Values from experiment

## SiC (F-43m, 3C, acceptor, Si site, for Al, 77 K)
Experimental results
defect level above the valence band: 257 meV

## Si (acceptor, neutral, ground state, for B)
Experimental results
defect level above the valence band: 45 meV

## SiC (F-43m, 3C, acceptor, shallowest site, for Al)
Experimental results
defect level above the valence band: 270 meV

## GaP (acceptor, P site, low temperature, for Si)
Experimental results
defect level above the valence band: 210 meV

## GaN (acceptor, approximate thermal activation energy, Mg-doped, for Mg)
Experimental results
defect level above the valence band: 140 meV

## Si (acceptor, optical ionisation energy, for Al)
Experimental results
defect level above the valence band: 70.18 meV

## GaN (acceptor, activation energy, for Mg)
Experimental results
defect level above the valence band: 270 meV

## SiC (P63mc, 4H, acceptor, for B)
Experimental results
defect level above the valence band: 647 meV

## SiC (P63mc, 6H, acceptor, h-site, for Al, 4 K)
Experimental results
defect level above the valence band: 239 meV

## SiC (acceptor, activation energy at low doping, for B)
Experimental results
defect level above the valence band: 350 meV

## GaN (acceptor, N site (B-band), for Zn)
Experimental results
defect level above the valence band: 650 meV